Measured properties

[measured] Si (for B, 1173 to 1473 K): activation energy of diffusion = 3.46 eV
[measured] Ge (for Ag, 973 to 1173 K): activation energy of diffusion = 1 eV